Measured properties

Measurements on Re (in the basal plane, 275 K) yield a resistivity of 17.5 μΩ cm.
Measurements on Ag (given as conductivity, nominally pure, 298 K) yield a resistivity of 1.47 μΩ cm.
By experiment, one obtains for U (α, 99.93% pure, rolled, prolonged anneal at 600 C, 273 K) a resistivity of 28.8 μΩ cm.
By experiment, one obtains for IrO2 (film, pulsed laser deposited, 0.25-0.65 um thick, 298 K) a resistivity of 39 μΩ cm.